Measured properties

When GdB6 is measured, the Néel temperature is 18 K. Researchers measured Mn3Zn0.99N (polycrystal, antiperovskite) and found that its Néel temperature is 185 K. When MnO (rock-salt) is measured, the Néel temperature is 116 K. When ErAgSe2 (polycrystal, ErAgSe2 type, upper of two successive transitions) is measured, the Néel temperature is 1.3 K. When NdNiO3 (Pnma, coincides with metal-insulator transition) is measured, the Néel temperature is 200 K. Researchers measured Fe2O3 (powder, α (haematite)) and found that its Néel temperature is 956 K. When MnO is measured, the Néel temperature is 118 K. Researchers measured CoTa3S6 and found that its Néel temperature is 35 K.